[experimental] Al2TiO5 (pseudobrookite, Cmcm setting, along a, 293 to 1293 K): linear thermal expansion coefficient = -3 10⁻⁶/K
[experimental] Al2O3 (corundum, in the basal plane, 298 K): linear thermal expansion coefficient = 5 10⁻⁶/K
[experimental] Si: linear thermal expansion coefficient = 2.55 10⁻⁶/K
[experimental] B4C (ceramic, mean up to the stated temperature): linear thermal expansion coefficient = 5.5 10⁻⁶/K
[experimental] Os (along c, 400 K): linear thermal expansion coefficient = 6.17 10⁻⁶/K
[experimental] Yb (12 K): linear thermal expansion coefficient = 2.3 10⁻⁶/K
[experimental] H2O (ice, temperature not stated for ice): linear thermal expansion coefficient = 52 10⁻⁶/K
[experimental] Al2O3 (R-3c, α (corundum), 293 K): linear thermal expansion coefficient = 4.6 10⁻⁶/K
[experimental] Cu (298 K): linear thermal expansion coefficient = 16.56 10⁻⁶/K
[experimental] W (bcc): linear thermal expansion coefficient = 4.59 10⁻⁶/K
[experimental] Si3N4 (ceramic, indicative value): linear thermal expansion coefficient = 3.1 10⁻⁶/K
[experimental] C (Fd-3m, diamond, 1000 K): linear thermal expansion coefficient = 4.32 10⁻⁶/K
[experimental] Au (99.998% purity): linear thermal expansion coefficient = 14.13 10⁻⁶/K
[experimental] Cd (P63/mmc, hcp, 293 K): linear thermal expansion coefficient = 31.3 10⁻⁶/K
[experimental] SiC (along a): linear thermal expansion coefficient = 4.3 10⁻⁶/K
[experimental] Bi2Sr2CaCu2O8 (ceramic, 2212 low-Tc phase, nominal 2:2:1:2 composition, oxygen content not determined, along c, 850 to 1100 K): linear thermal expansion coefficient = 23 10⁻⁶/K
[experimental] Co (averaged over directions, 300 K): linear thermal expansion coefficient = 12.2 10⁻⁶/K
[experimental] GaP (800 K): linear thermal expansion coefficient = 6 10⁻⁶/K
[experimental] Cu (polycrystal, soft copper wire): linear thermal expansion coefficient = 17 10⁻⁶/K
[experimental] Si3N4 (P31c, α, along c, 273 to 773 K): linear thermal expansion coefficient = 3.14 10⁻⁶/K
[experimental] SiO2 (amorphous, film): linear thermal expansion coefficient = 0.678 10⁻⁶/K
[experimental] Al2SiO5 (ceramic, sillimanite, 298 to 1073 K): linear thermal expansion coefficient = 5 10⁻⁶/K
[experimental] TiO2: linear thermal expansion coefficient = 7.3 10⁻⁶/K
[experimental] W (400 K): linear thermal expansion coefficient = 4.6 10⁻⁶/K
[experimental] Gd3Ga5O12 (100 K): linear thermal expansion coefficient = 2.82 10⁻⁶/K
[experimental] Fe (α, bcc, 273 to 373 K): linear thermal expansion coefficient = 11.66 10⁻⁶/K
[experimental] MgO (ceramic, periclase, mean, sintered, fairly high purity, 273 to 573 K): linear thermal expansion coefficient = 12 10⁻⁶/K
[experimental] Si3N4 (hexagonal): linear thermal expansion coefficient = 2.4 10⁻⁶/K
[experimental] Al (approximate mean, ordinary or slightly elevated temperatures): linear thermal expansion coefficient = 25 10⁻⁶/K
[experimental] U (500 K): linear thermal expansion coefficient = 17 10⁻⁶/K
[experimental] LiAlSiO4 (β-eucryptite, not heat treated, along a): linear thermal expansion coefficient = 7.8 10⁻⁶/K
[experimental] Al (polycrystal, 82 to 273 K): linear thermal expansion coefficient = 18 10⁻⁶/K